Laboratory data

EuIn3 | measured | Curie-Weiss temperature 10 K
GdNi2 (Fd-3m, C15) | measured | Curie-Weiss temperature 78 K
K2FeF5 (Pna21, powder) | measured | Curie-Weiss temperature -125 K
EuPb3 | measured | Curie-Weiss temperature -57 K